Reported measurements

By experiment, one obtains for RuO2 (powder, 3d5/2, for Ru) a core-level binding energy of 280.7 eV. By experiment, one obtains for Re (4p1/2, for Re) a core-level binding energy of 518.7 eV. Measurements on Bi12O15Cl6 (powder, 4f7/2, C 1s at 284.6 eV, nanosheets about 20 nm thick, for Bi) yield a core-level binding energy of 159.8 eV. Measurements on SiC (P63mc, 6H, C 1s, Pd-covered substrate, for C) yield a core-level binding energy of 282.9 eV. Measurements on Si (2p, for Si) yield a core-level binding energy of 99.3 eV. Measurements on C3N4 (powder, graphitic, C 1s, C-(N)3 site, for C) yield a core-level binding energy of 288 eV. By experiment, one obtains for InP (2p3/2, for P) a core-level binding energy of 129.7 eV. By experiment, one obtains for LiMn2O4 (spinel, Mn3+ component, minor second phase, for Mn) a core-level binding energy of 641.27 eV. Measurements on K2Fe4O7 (powder, 2p1/2, for Fe) yield a core-level binding energy of 724.2 eV. Measurements on CdTe (film, 4d5/2, relative to valence band maximum, for Cd, 300 K) yield a core-level binding energy of 10.145 eV. Measurements on SnO2 (P42/mnm, film, rutile, 3d3/2, hydrothermal nanosheet film, for Sn) yield a core-level binding energy of 495.56 eV. Measurements on Sr (3p3/2, for Sr) yield a core-level binding energy of 269.6 eV.